Some typical values of the band gap are 3.04 eV for Cu2SrSiS4 and 1.65 eV for CuBiS2.